Laboratory data

ZnSe (for Ag, 673 to 1073 K) | lab-measured | diffusion prefactor D0 0.022 cm²/s
Fe (ferrite (α, bcc), paramagnetic state, for Fe) | lab-measured | diffusion prefactor D0 1.6 cm²/s
Fe (Im-3m, bcc, for C) | lab-measured | diffusion prefactor D0 0.026 cm²/s
Ti (polycrystal, β, lower-energy term of two listed, for Cr, 1223 to 1873 K) | lab-measured | diffusion prefactor D0 0.005 cm²/s